Values from experiment

composition	unit cell (measured)
RbBr (Fm-3m, rock-salt)	a = 6.855 Å
CuAlS2 (I-42d, chalcopyrite)	a = 5.336 Å, c = 10.444 Å
CeSb (Fm-3m, NaCl type)	a = 6.412 Å
BaMo6S8 (R-3, rhombohedral, hexagonal axes)	a = 9.31 Å, c = 11.7 Å
MnSO4 (powder, α)	c = 6.848 Å
CdO (Fm-3m, NaCl type)	a = 4.71 Å
Ca0.27La0.03Al0.62Si11.38N16 (trigonal)	a = 7.838 Å, c = 5.703 Å
PtV3 (Pm-3n, A15)	a = 4.814 Å
ZrMn2 (P63/mmc, MgZn2 type (C14))	c = 8.249 Å
MgCO3(H2O)2 (barringtonite)	a = 9.156 Å, b = 6.202 Å, c = 6.092 Å
ZnTeO3	a = 7.36 Å, b = 6.38 Å, c = 12.32 Å
Zn0.99Fe0.01O (P63mc, powder, wurtzite)	a = 3.251 Å, c = 5.205 Å